Values from experiment

Experiments find that Be (P63/mmc, hcp α, 99.1% pure, 373 K) has an elastic constant C44 of 152.2 GPa.
Experiments find that KF (298 K) has an elastic constant C44 of 12.81 GPa.
Experiment gives Nd (P63/mmc, α-La type (dhcp)) an elastic constant C44 of 15 GPa.
Experiments find that MnF2 (P42/mnm, rutile) has an elastic constant C44 of 30.9 GPa.
Experiments find that Tb (P63/mmc, hcp) has an elastic constant C44 of 21.8 GPa.
Experiments find that Fe3O4 (Fd-3m, spinel, 298 K) has an elastic constant C44 of 97 GPa.
Experiments find that Ni3Al has an elastic constant C44 of 132 GPa.
Experiments find that Pb (extrapolated to 0 K, 0 K) has an elastic constant C44 of 19.42 GPa.
Experiment gives Li2B4O7 an elastic constant C44 of 55 GPa.
Experiment gives Al2O3 (R-3c, α, 900 K) an elastic constant C44 of 132.1 GPa.
Experiment gives Na2S (Fm-3m, antifluorite) an elastic constant C44 of 21.3 GPa.
Experiment gives CsIn(SO4)2(H2O)12 (alum) an elastic constant C44 of 8.16 GPa.